formula & method & grain-boundary energy [J/m²] \\
\hline
Ni (grain boundary) & experiment & 0.866 \\
Pt (polycrystal, average high-angle boundaries, 1573 K) & experiment & 0.66 \\
Cu (noncoherent twin boundary) & experiment & 0.44 \\
Al (general grain boundary, 723 K) & experiment & 0.324 \\